{"formula": "BaSO4 (Pnma, at 589 nm, baryte, natural, about 4% Sr and 2% Ca, middle principal value)", "source": "experimental", "refractive index": 1.638}
{"formula": "(NH4)2Mg(SO4)2(H2O)6 (P21/c, at 589 nm, boussingaultite, artificial crystals, greatest principal value)", "source": "experimental", "refractive index": 1.4786}